Ni0.5Zn0.5Fe2O4 exhibits a band gap of 2.02 eV. With a band gap of 2.3 eV, lead hexaferrite (PbFe12O19) is a semiconductor.